Experimental results

ZnSe ((001) face, Zn-rich interface, MBE-grown on GaAs, with GaAs) | measured | size of the valence band offset 1.2 eV
InN (P63mc, wurtzite, with GaN, InN's edge is higher) | measured | size of the valence band offset 1.1 eV
ZnSe ((110) face, ZnSe grown on GaAs at 300 °C, with GaAs, GaAs's edge is higher) | measured | size of the valence band offset 0.96 eV
Y2O3 (film, with Si, Si's edge is higher) | measured | size of the valence band offset 1.6 eV